Eu has a band gap of 0 eV. It is a metal. Take the band gap of Eu₃InP₃ to be around 0.5 eV.